Measured properties

Experiment gives Al2O3 (at 589 nm, corundum, least principal value) a refractive index of 1.76.
Experiment gives BaAl12O19 (P63/mmc, at 589 nm, β-alumina, along c) a refractive index of 1.694.